Experimental results

composition	thermal conductivity (experimental) [W/(m K)]
Si3N4 (ceramic, sintered with YbH2 additive, 24 h at 1900 °C)	131.15
MoSe2 (monolayer, exfoliated single layer, in the basal plane, 300 K)	59
SiC	250
SiC (ceramic, β cubic, CVD, 1600 K)	34.6
Ca3Al2(SiO4)3 (polycrystal, grossularite, natural aggregate, density 3.49 g/cm3, 293 K)	5.31
Ni (800 K)	67.6
Al2O3 (ceramic, sample density 3.8 g/cm3, approximate, 373 K)	30
CdGeP2 (298 K)	8.3